Experimental results

Researchers measured Si (100 g load) and found that its Knoop hardness is 1015 kgf/mm².
Researchers measured Cu (293 K) and found that its Knoop hardness is 48 kgf/mm².
When SiB6 (100 g load) is measured, the Knoop hardness is 3400 kgf/mm².
When Pb (polycrystal, metallurgical lead, 25 g load) is measured, the Knoop hardness is 4 kgf/mm².